Measured properties

Task: give the experimental result for SiO2 (α-quartz, right-handed quartz).
Answer: piezoelectric coefficient d12 2.3 pC/N